Experiments find that KMg3AlSi3O10(OH)2 (phlogopite, displacement along [100]; density 2.80 g/cm3, along [010]) has a transverse speed of sound of 5.2 km/s. Experiments find that Au (along [111], 293 K) has a transverse speed of sound of 1.1 km/s. Experiments find that LiIO3 (hexagonal, Hill average of single-crystal elastic constants, 298 K) has a transverse speed of sound of 2.2 km/s. Experiments find that KCl (Fm-3m, rock salt, Hill average of single-crystal elastic constants, 298 K) has a transverse speed of sound of 2.2 km/s.